Values from experiment

Gd (along a, 298 K) by measurement -> resistivity 140 μΩ cm
Ta (Im-3m, body-centered cubic, 1773 K) by measurement -> resistivity 71 μΩ cm
Cu (293 K) by measurement -> resistivity 1.6 μΩ cm
Al (given as conductivity, 298 K) by measurement -> resistivity 2.9 μΩ cm
Ta (bulk) by measurement -> resistivity 14 μΩ cm
Cu (polycrystal, electrodeposited foil, typical) by measurement -> resistivity 1.8 μΩ cm
Cu (ideally pure, 80 K) by measurement -> resistivity 0.21 μΩ cm
W (body centered cubic, 293 K) by measurement -> resistivity 5.5 μΩ cm
Ag (electrolytic, 465 K) by measurement -> resistivity 2.6 μΩ cm
Mo (ideal, residual resistivity subtracted, 160 K) by measurement -> resistivity 2.3 μΩ cm
Ni0.814Fe0.127Nb0.058 (Nb-Permalloy, converted from wt.%) by measurement -> resistivity 75 μΩ cm
Fe0.942Si0.058 (nominal 3% Si by weight, grain-oriented) by measurement -> resistivity 47 μΩ cm
Ag (99.95 wt% min purity) by measurement -> resistivity 1.5 μΩ cm
ScB2 (approximate, from a figure, separate report, 1073 K) by measurement -> resistivity 180 μΩ cm
Sn (tetragonal, in the basal plane, 273 K) by measurement -> resistivity 9.1 μΩ cm
Ca70Al29.7Ag0.3 (amorphous, metallic glass) by measurement -> resistivity 264 μΩ cm
Au0.9816Pd0.0184 (293 K) by measurement -> resistivity 2.9 μΩ cm
Mo3Si (cubic) by measurement -> resistivity 22 μΩ cm
W (1700 K) by measurement -> resistivity 47 μΩ cm
Zr (1273 K) by measurement -> resistivity 110 μΩ cm
Hf (residual resistivity subtracted, 80 K) by measurement -> resistivity 5.4 μΩ cm
Ba (polycrystal, 78.2 K) by measurement -> resistivity 7 μΩ cm
Fe (electrical conductivity, high purity, 293 K) by measurement -> resistivity 9.7 μΩ cm
Ca (293 K) by measurement -> resistivity 3.5 μΩ cm